Experimental results

[experimental] In2O3 (amorphous, film, Sn 3d5/2, 5 wt% Sn-doped, deposited at room temperature, C 1s reference 285.0 eV, for Sn): core-level binding energy = 486.6 eV
[experimental] Mg (2p1/2, for Mg): core-level binding energy = 49.78 eV
[experimental] Tl (4p1/2, for Tl): core-level binding energy = 722 eV
[experimental] Ce (3d5/2, approximate, for Ce): core-level binding energy = 883 eV